Values from experiment

Co79Al10W11 (Pm-3m, L12, from single-crystal elastic constants, along [111], 5 K) by measurement -> Young's modulus 385 GPa
Al (polycrystal, annealed sheet, commercial-purity 1100-O) by measurement -> Young's modulus 70 GPa
Ta (polycrystal, wire, tensile modulus) by measurement -> Young's modulus 186 GPa
Al (Fm-3m, fcc, along [100]) by measurement -> Young's modulus 64 GPa
Al2O3 (ceramic, high purity) by measurement -> Young's modulus 380 GPa
Pb (tension and compression, approximate or average value) by measurement -> Young's modulus 16 GPa
GeO2 (P42/mnm, tetragonal) by measurement -> Young's modulus 378 GPa
Ti2AlN (film, magnetron sputtered, indentation depth up to 100 nm) by measurement -> Young's modulus 243 GPa